{"formula": "K2Cu3FeS4 (murunskite, tetragonal)", "source": "measured", "unit cell": "a = 3.88 Å, c = 13.1 Å"}
{"formula": "O2 (Pm-3n, γ)", "source": "measured", "unit cell": "a = 6.83 Å"}
{"formula": "H2O (P63/mmc, ice I (hexagonal))", "source": "measured", "unit cell": "a = 4.54 Å"}
{"formula": "CdTe (300 K)", "source": "measured", "unit cell": "a = 6.48 Å"}
{"formula": "Os (P63/mmc, hcp (A3), 298 K)", "source": "measured", "unit cell": "a = 2.73 Å, c = 4.32 Å"}
{"formula": "GeS2 (GeS2(h), monoclinic)", "source": "measured", "unit cell": "b = 16.1 Å"}
{"formula": "FeB (B27)", "source": "measured", "unit cell": "b = 5.5 Å"}
{"formula": "Cu0.805Zn0.195 (Fm-3m, fcc)", "source": "measured", "unit cell": "a = 3.66 Å"}
{"formula": "LaGe (FeB type)", "source": "measured", "unit cell": "c = 6.12 Å"}
{"formula": "LaF3 (P-3c1, tysonite type)", "source": "measured", "unit cell": "c = 7.37 Å"}
{"formula": "Ta6N2.57 (P-31m, hexagonal)", "source": "measured", "unit cell": "a = 5.29 Å, c = 4.92 Å"}
{"formula": "MnS (powder, α, cubic magnetic cell, twice the chemical cell edge, 4.2 K)", "source": "measured", "unit cell": "a = 10.42 Å"}
{"formula": "Sm5Fe2B6 (R-3m, 298 K)", "source": "measured", "unit cell": "a = 5.44 Å, c = 23.76 Å"}
{"formula": "BaSnO3 (cubic perovskite)", "source": "measured", "unit cell": "a = 4.12 Å"}
{"formula": "Tb0.5Eu0.5MnO3 (ceramic, orthorhombic perovskite, Pbnm setting)", "source": "measured", "unit cell": "a = 5.32 Å, b = 5.86 Å, c = 7.42 Å"}
{"formula": "Na2SnSe3 (orthorhombic)", "source": "measured", "unit cell": "b = 23.73 Å"}
{"formula": "PrSi2 (α-GdSi2 type)", "source": "measured", "unit cell": "a = 4.17 Å, b = 4.11 Å, c = 13.85 Å"}
{"formula": "Lu2TeO6 (hexagonal)", "source": "measured", "unit cell": "a = 8.94 Å, c = 5.08 Å"}
{"formula": "Ni3Sn4 (Ni3Sn4 type, monoclinic)", "source": "measured", "unit cell": "a = 12.27 Å"}
{"formula": "Nb0.5Zr0.5 (polycrystal, bcc, cold-worked solid solution)", "source": "measured", "unit cell": "a = 3.43 Å"}
{"formula": "KB3H6O8 (163 K)", "source": "measured", "unit cell": "a = 15.54 Å, b = 6.82 Å, c = 14.27 Å"}
{"formula": "La (hexagonal, ABAC stacking, 293 K)", "source": "measured", "unit cell": "a = 3.77 Å, c = 12.13 Å"}
{"formula": "CoZn3 (β1, β-Mn type)", "source": "measured", "unit cell": "a = 6.33 Å"}
{"formula": "TiCu (P4/mmm, δ, L1_0)", "source": "measured", "unit cell": "a = 3.14 Å, c = 2.86 Å"}
{"formula": "ThOCl2 (powder, PaOCl2 type, orthorhombic)", "source": "measured", "unit cell": "a = 15.49 Å, b = 18.09 Å, c = 4.08 Å"}
{"formula": "AgGaGe5Se12 (orthorhombic)", "source": "measured", "unit cell": "b = 23.77 Å"}
{"formula": "CdIn2Te4 (tetragonal)", "source": "measured", "unit cell": "a = 6.19 Å, c = 12.38 Å"}
{"formula": "SiO2 (P41212, low-cristobalite)", "source": "measured", "unit cell": "a = 4.97 Å, c = 6.94 Å"}
{"formula": "CdAl4O7", "source": "measured", "unit cell": "a = 12.67 Å, b = 8.86 Å, c = 5.4 Å"}
{"formula": "Ti0.969Mo0.031 (α″ martensite (orthorhombic))", "source": "measured", "unit cell": "a = 2.96 Å"}
{"formula": "Y2WO3.31N1.78 (Fm-3m, powder, defect fluorite)", "source": "measured", "unit cell": "a = 5.21 Å"}
{"formula": "UIn3 (Pm-3m, AuCu3 type)", "source": "measured", "unit cell": "a = 4.61 Å"}